compound	unit cell (lab-measured)
BeKPO4 (room-temperature form, tridymite-like)	a = 8.52 Å, b = 8.34 Å, c = 4.94 Å
Ca2Fe3(PO4)3O2(H2O)3 (mitridatite)	a = 17.52 Å, b = 19.35 Å, c = 11.25 Å
Fe2VSi (Fm-3m, L2_1)	a = 5.67 Å
CdTl2SnTe4 (tetragonal)	a = 8.425 Å, c = 7.217 Å
KClO4 (orthorhombic)	a = 8.83 Å, b = 5.65 Å, c = 7.24 Å
V2O5 (orthorhombic)	a = 11.503 Å, b = 4.369 Å, c = 3.557 Å
TaSe2 (P-3m1, CdI2 type)	c = 6.254 Å
Nd0.67Ba0.33Mn0.98Fe0.02O3 (powder, orthorhombic perovskite)	a = 5.492 Å, b = 7.76 Å, c = 5.52 Å
Cu2SiTe3 (298 K)	a = 5.93 Å
Ca(VO3)2(H2O)4 (rossite)	a = 8.552 Å, b = 8.576 Å, c = 7.028 Å
CsSc(SO4)2 (P321, powder, trigonal, anhydrous alum type)	c = 8.725 Å
Li3AuO3 (P42/mnm, powder)	a = 9.111 Å, c = 3.576 Å